Values from experiment

| formula | unit cell, experimental |
|---|---|
| LaPtBN (tetragonal) | a = 3.824 Å, c = 7.865 Å |
| CuFe2O4 (I41/amd, tetragonal spinel, annealed, face-centred pseudo-cubic cell) | a = 8.22 Å, c = 8.7 Å |
| Cd(OH)2 (P-3m1, CdI2 type) | a = 3.48 Å, c = 4.67 Å |
| ErCo1.67V0.33H3.83 (Fd-3m, powder, MgCu2 type) | a = 7.746 Å |
| LiI (Fm-3m, rock salt) | a = 6.01 Å |
| C60 (fcc three-dimensional polymer, quenched after treatment at 13 GPa and 900 K) | a = 11.7 Å |
| PbSeO3 (molybdomenite, monoclinic) | a = 6.86 Å |
| YAlO3 (P63/mmc, hexagonal) | a = 3.678 Å, c = 10.52 Å |
| Pb0.5Ti5Se8 (monoclinic) | a = 18.78 Å, b = 3.579 Å, c = 9.106 Å |
| Na1.71Mg0.71Al10.29O17 (β''-Al2O3) | a = 5.61 Å, c = 33.54 Å |
| CoTe (P63/mmc, NiAs type) | a = 3.882 Å, c = 5.367 Å |
| KCa3Nb3TiO13 | a = 3.842 Å, b = 3.861 Å, c = 37.27 Å |
| BaThF6 (P63/mmc, LaF3 type (tysonite)) | a = 4.288 Å, c = 7.535 Å |
| Ni0.8Cu0.2Al (Pm-3m, polycrystal, B2 (CsCl type), melt-spun ribbon) | a = 2.893 Å |
| TlSr2Y0.5Ca0.5Cu2O7 (P4/mmm) | a = 3.8 Å, c = 12.1 Å |
| (NH4)3VF6 | a = 9.06 Å |
| MnBi (P63/mmc, film, NiAs-type LTP) | a = 4.29 Å, c = 6.12 Å |
| EuPO4(H2O)0.5 (P6222, hexagonal) | a = 6.91 Å, c = 6.34 Å |
| B2O3 (P31, hexagonal) | a = 4.325 Å, c = 8.317 Å |
| Rh2MnSn (Fm-3m, L2_1 Heusler, 293 K) | a = 6.242 Å |
| Sn7S2Br10 (hexagonal, 100 K) | a = 12.132 Å, c = 4.377 Å |
| Nb2C (P-3m1, Mo2C type) | a = 3.122 Å, c = 4.964 Å |
| YBa2Cu3O7 (orthorhombic, oxygen content close to 7) | a = 3.82 Å, b = 3.88 Å, c = 11.7 Å |
| CaAlSiN3 (orthorhombic) | b = 5.663 Å |
| MnUO2F4(H2O)4 (triclinic) | a = 7.33 Å, b = 6.89 Å, c = 9.833 Å |
| MnU3O10 (pseudohexagonal, alpha-UO3-derived, pseudohexagonal cell, some reflections unindexed) | a = 3.79 Å, c = 4.14 Å |
| MgEr6Ge2S14 (hexagonal) | a = 9.694 Å, c = 5.799 Å |
| AgFe2S3 (argentopyrite) | a = 6.639 Å, b = 11.463 Å, c = 6.452 Å |
| MnSeO4 (α, NiSO4 type) | b = 8.3 Å |
| Th (Fm-3m, fcc, 298 K) | a = 5.08 Å |
| CaAl2Si4O12(H2O)2 (wairakite) | a = 13.69 Å, b = 13.64 Å, c = 13.56 Å |
| PdP2 (monoclinic, I2/a cell setting) | a = 6.207 Å, b = 5.857 Å, c = 5.874 Å |